{"formula": "AgCl (298 K)", "source": "lab-measured", "hole mobility [cm²/(V s)]": 0.4}